[lab-measured] CsI (low temperature): zone-centre TO phonon = 65.5 cm⁻¹
[lab-measured] CsCl (film, 298 K): zone-centre TO phonon = 99.5 cm⁻¹
[lab-measured] GaAs (substrate under ZnSe-ZnTe superlattice, 300 K): zone-centre TO phonon = 268.2 cm⁻¹
[lab-measured] Cd0.6Zn0.4Te (ZnTe-like mode, 300 K): zone-centre TO phonon = 178.62 cm⁻¹
[lab-measured] Si (first-order Raman band, silica-covered silicon, ambient conditions): zone-centre TO phonon = 520 cm⁻¹
[lab-measured] ZnO (P63mc, wurtzite, E1): zone-centre TO phonon = 409.1 cm⁻¹
[lab-measured] CuBr (zincblende, 40 K): zone-centre TO phonon = 135 cm⁻¹
[lab-measured] CaO (cubic): zone-centre TO phonon = 286 cm⁻¹
[lab-measured] FeO (Fm-3m, cubic, Fe1-xO, 298 K): zone-centre TO phonon = 337.7 cm⁻¹
[lab-measured] Si (TO and LO degenerate at zone centre): zone-centre TO phonon = 517 cm⁻¹
[lab-measured] InSb (F-43m, zincblende): zone-centre TO phonon = 179 cm⁻¹
[lab-measured] AlP (cubic): zone-centre TO phonon = 440 cm⁻¹
[lab-measured] Si (298 K): zone-centre TO phonon = 520.5 cm⁻¹
[lab-measured] GaAs (disordered surface layer under alloyed Au/Te contact): zone-centre TO phonon = 269 cm⁻¹
[lab-measured] PbS (300 K): zone-centre TO phonon = 65.3 cm⁻¹
[lab-measured] InAs (F-43m, zinc blende, 300 K): zone-centre TO phonon = 217.3 cm⁻¹
[lab-measured] GaN (wurtzite, A1, strain-free bulk): zone-centre TO phonon = 530.7 cm⁻¹
[lab-measured] ZnS0.330Se0.670 (lower of two TO modes): zone-centre TO phonon = 211 cm⁻¹
[lab-measured] BaSe: zone-centre TO phonon = 100 cm⁻¹
[lab-measured] SrO: zone-centre TO phonon = 229 cm⁻¹
[lab-measured] SrF2 (Fm-3m, fluorite): zone-centre TO phonon = 221 cm⁻¹
[lab-measured] KBr: zone-centre TO phonon = 121 cm⁻¹
[lab-measured] MgO (85 K): zone-centre TO phonon = 406 cm⁻¹
[lab-measured] PbF2 (Fm-3m, fluorite): zone-centre TO phonon = 103 cm⁻¹
[lab-measured] CoO: zone-centre TO phonon = 349 cm⁻¹
[lab-measured] InN (F-43m, zincblende): zone-centre TO phonon = 472 cm⁻¹
[lab-measured] C (Fd-3m, diamond, type IIb, first-order Raman peak, TO and LO degenerate): zone-centre TO phonon = 1332.4 cm⁻¹
[lab-measured] GaSb (F-43m, zincblende, 298 K): zone-centre TO phonon = 223.6 cm⁻¹
[lab-measured] CsI: zone-centre TO phonon = 64 cm⁻¹
[lab-measured] SiC (F-43m, film, 3C, epitaxial film on 4H-SiC, 532 nm excitation, 298 K): zone-centre TO phonon = 796 cm⁻¹
[lab-measured] Al0.14Ga0.86As (AlAs-like mode): zone-centre TO phonon = 358.8 cm⁻¹
[lab-measured] InP (298 K): zone-centre TO phonon = 308 cm⁻¹